Laboratory data

As measured, GaAs (p-type, vacuum-cleaved surface, with Au, 300 K) is found to have a Schottky barrier for holes of 0.42 eV.
CuInSe2 (ideality factor 5, with Al) was studied experimentally, and its Schottky barrier for holes equals 0.48 eV.
Si ((111) face, p-type, non-uniform junction, with PtSi) was studied experimentally, and its Schottky barrier for holes equals 0.292 eV.